Values from experiment

formula	unit cell (lab-measured)
Cs2Co3S4 (orthorhombic)	b = 11.23 Å, c = 13.88 Å
Cd3P2 (P42/nmc)	a = 8.76 Å, c = 12.3 Å
LaAu2Si2 (I4/mmm, powder, ThCr2Si2 type)	a = 4.34 Å, c = 10.18 Å
KO3 (I4/mcm, body-centred tetragonal)	a = 8.6 Å, c = 7.08 Å